[experimental] CsCl (for Cs-Cl): bond length = 3.56 Å
[experimental] MgHg (Pm-3m, CsCl type, for Mg-Hg): bond length = 2.98 Å
[experimental] BaHCr2PO10(H2O) (Cr(2), non-bridging O, for Cr-O): bond length = 1.602 Å
[experimental] Ca (α, cF4, for Ca-Ca, 298 K): bond length = 3.952 Å
[experimental] SnFPO3 (mean, 3-coordinate Sn, for Sn-O): bond length = 2.15 Å
[experimental] Te4(MoOCl4)2 (P21/c, for Te-Te): bond length = 2.695 Å
[experimental] Hf3N4 (I-43d, Th3P4 type, four shorter of eight bonds, for Hf-N): bond length = 2.17 Å
[experimental] RbBr (for Rb-Br, 298 K): bond length = 3.427 Å
[experimental] CuI (γ, for Cu-I): bond length = 2.617 Å
[experimental] Mg(ClO2)2(H2O)6 (P42mc, Cl(1) site, for Cl-O): bond length = 1.537 Å
[experimental] HgSe (F-43m, zinc blende, for Hg-Se): bond length = 2.63 Å
[experimental] Nd0.87Co4Sb9.94Ge2.28 (polycrystal, filled skutterudite, guest to mixed Sb/Ge site, for Nd-Sb): bond length = 3.333 Å
[experimental] H2O (ice, for O-H): bond length = 1 Å
[experimental] BaCoF4 (Cmc21, for Ba-F): bond length = 2.635 Å
[experimental] Br2 (solid, within the molecule, for Br-Br): bond length = 2.27 Å
[experimental] BN (tetrahedrally bonded (sp3) form, for B-N): bond length = 1.58 Å
[experimental] Ni24.75Co24.75Fe24.75Cr24.75Pd1 (Fm-3m, fcc, average nearest atomic pair distance, first-shell fit): bond length = 2.53 Å
[experimental] Cs2Cu(SO4)2(H2O)6 (Tutton salt, Cu-O(7), intermediate bond, for Cu-O, 298 K): bond length = 2.004 Å
[experimental] K2PbCu(NO2)6 (for Cu-N): bond length = 2.11 Å
[experimental] Mn3Si2Te6 (P-31c, for Si-Si): bond length = 2.324 Å
[experimental] BaCrO3 (P63/mmc, 14H, average, for Ba-O): bond length = 2.85 Å
[experimental] NaNO2 (Immm, I, for Na-N, 498 K): bond length = 2.642 Å
[experimental] Cr (Im-3m, bcc, for Cr-Cr, 298 K): bond length = 2.5 Å
[experimental] Ce (Fm-3m, fcc, for Ce-Ce, 298 K): bond length = 3.65 Å
[experimental] NiI2 (for Ni-I): bond length = 2.78 Å
[experimental] TeO2 (tetragonal, short primary bonds, for Te-O): bond length = 1.91 Å
[experimental] Br2 (solid, for Br-Br): bond length = 2.27 Å
[experimental] ClF3 (solid, shorter of two Cl-F distances, for Cl-F): bond length = 1.621 Å
[experimental] BaTh(PO4)2 (brabantite, mean first-shell Th-O distance, for Th-O): bond length = 2.5 Å
[experimental] LiNH2 (I-4, tetragonal, first of two inequivalent N-H bonds, for N-H, 298 K): bond length = 0.986 Å
[experimental] CuF2(H2O)2 (shortest bonds of distorted octahedron, for Cu-F): bond length = 1.9 Å
[experimental] Os (P63/mmc, hcp, for Os-Os): bond length = 2.7 Å